According to lab measurements, SiO2 (amorphous, film, thermal oxide grown at 800 C on Si(111)) has a refractive index of 1.4733.
According to lab measurements, BaTiSi3O9 (at 589 nm, benitoite, least principal value) has a refractive index of 1.757.
In the laboratory, CeO2 (film, visible) shows a refractive index of 2.35.
In the laboratory, Y3Al5O12 (cubic, Nd-doped) shows a refractive index of 1.823.
In the laboratory, PbCO3 (Pnma, at 589 nm, cerussite, aragonite type, vibration along a, greatest principal value) shows a refractive index of 2.078.
In the laboratory, Na0.95Ca0.05Al1.05Si2.95O8 (at 589 nm, albite, middle principal value) shows a refractive index of 1.535.
According to lab measurements, Sb2S3 (film, at 550 nm) has a refractive index of 3.01.
In the laboratory, Ca3Al2(SiO4)3 (at 589 nm, garnet, natural grossularite, typical value) shows a refractive index of 1.735.
According to lab measurements, Pb5(VO4)3Cl (at 589 nm, vanadinite, along c) has a refractive index of 2.35.
According to lab measurements, Mg(OH)2 (at 589 nm, greatest principal value) has a refractive index of 1.595.
According to lab measurements, NaCaB5O9(H2O)8 (P-1, at 589 nm, ulexite, least principal value) has a refractive index of 1.496.
According to lab measurements, KAl3Si3O10(OH)2 (at 670 nm, muscovite, greatest principal value) has a refractive index of 1.5943.